Values from experiment

| compound | bond length [Å], experimental |
|---|---|
| Co8As3O16 (R-3m, cobalt aerugite, shortest Co-O, Co(2) site, partly occupied, for Co-O) | 2.1 |